Hf by measurement -> density 13 g/cm³
Au (Fm-3m, fcc, 293 K) by measurement -> density 19.3 g/cm³
CeB6 (288 K) by measurement -> density 4.69 g/cm³
Cu (polycrystal, electrodeposited, sulfate bath, no addition agents) by measurement -> density 8.922 g/cm³
PbO (P4/nmm, red, tetragonal (litharge), 303 K) by measurement -> density 9.34 g/cm³
AgPb4Sb4S10 (zoubekite, orthorhombic, calculated from X-ray cell) by measurement -> density 5.15 g/cm³
Ge3Zn2O8 (ordered spinel) by measurement -> density 5.72 g/cm³
MnMoO4 (α) by measurement -> density 4.02 g/cm³
NaSbS2 (Fm-3m, β, NaCl type, high-temperature modification, directly measured, not X-ray density) by measurement -> density 3.54 g/cm³
HgS (cinnabar, 288 to 293 K) by measurement -> density 8.09 g/cm³
NbC (fcc, from lattice parameter) by measurement -> density 7.84 g/cm³
Cs2HgSn3S8 (orthorhombic) by measurement -> density 4.231 g/cm³
KAlSi2O6 (leucite) by measurement -> density 2.45 g/cm³
K11Cu32Sn12S48(H2O)4 (cubic, calculated from X-ray cell) by measurement -> density 3.104 g/cm³
Fe3S4 (Fd-3m, greigite, spinel, approximate value) by measurement -> density 4.05 g/cm³
SiO2 (C2221, α-tridymite) by measurement -> density 2.26 g/cm³
Li3Sb (Fm-3m, β, BiF3 type) by measurement -> density 3.34 g/cm³
P (white) by measurement -> density 1.84 g/cm³
V2O5 by measurement -> density 3.357 g/cm³
Ag2Te (artificial material, specific gravity) by measurement -> density 8.318 g/cm³
K2CuSi4O10 (P21/m) by measurement -> density 2.86 g/cm³
Cu5ErS4 (hexagonal Cu5RTe4 type) by measurement -> density 5.4 g/cm³
Gd2O3 (body-centred cubic, 288 K) by measurement -> density 7.407 g/cm³
Zn (given as specific gravity, 293 K) by measurement -> density 7.1 g/cm³